Laboratory data

compound	density (measured) [g/cm³]
Cs	1.9
AgErSe2 (P212121, directly measured, not X-ray density)	7.3
Na0.78Ca0.22Al1.22Si2.78O8 (oligoclase, natural mineral, composition estimated optically, 298 K)	2.6
Cr	7.1
CuO (tenorite)	6.5
Cu (Fm-3m, polycrystal, fcc)	9
Mn19.25Pd57.75P23 (amorphous)	9
H2O (ice I, 243 K)	0.92
K2Ca2Mg(SO4)4(H2O)2 (polyhalite)	2.8
Np2C3	13
SiO2 (C2/c, coesite)	2.9
Pb6Sn2FeSb2S14 (potosiite)	6.2
Nd (288 to 293 K)	7
AlF3(H2O)3 (298 K)	1.9
Tb (P63/mmc, hcp)	8.3
LiPF6	2.8
BaSn2S5 (orthorhombic)	4.4
SnF2 (monoclinic, 292 K)	4.8
HgSe (F-43m, zincblende, calculated from crystal structure)	8.2
MnCO3 (R-3c, rhodochrosite)	3.7
K2EuGeSe5 (monoclinic, calculated from X-ray cell, 167 K)	4.4
CdS (P63mc, greenockite, from specific gravity)	4.8
Ge3N4 (R-3, rhombohedral)	5.2
SrYb2Se4 (Pnma, CaFe2O4 type)	6.7
N2H6(ClO4)2 (solid)	2.2
FePO4 (Pnma, η)	3.7
Pu (Fm-3m, δ, fcc, phase stable at 310-450 C)	16
Cu3(CO3)2(OH)2 (azurite, typical value for natural mineral)	3.8
NaLi2BO3 (P21/c, directly measured density)	2.3
CuAl6(PO4)4(OH)8(H2O)4 (P-1, turquois, 298 K)	2.9
SiO2 (low quartz, 293 K)	2.7
Mn2Al4Si5O18 (P6/mcc, indialite (beryl type), 298 K)	2.7